{"formula": "SiC (P63mc, 6H)", "source": "measured", "spin-orbit splitting of the valence band [meV]": 7.2}
{"formula": "CuInS2", "source": "measured", "spin-orbit splitting of the valence band [meV]": -20}
{"formula": "CuCl (F-43m, zincblende, magnitude; inverted order, Gamma7 above Gamma8)", "source": "measured", "spin-orbit splitting of the valence band [meV]": 69}
{"formula": "Si (cubic)", "source": "measured", "spin-orbit splitting of the valence band [meV]": 44}
{"formula": "CdS (P63mc, wurtzite, 80 K)", "source": "measured", "spin-orbit splitting of the valence band [meV]": 62}
{"formula": "CuInS2 (magnitude; inverted order, Gamma7 above Gamma6, 77 K)", "source": "measured", "spin-orbit splitting of the valence band [meV]": 15.4}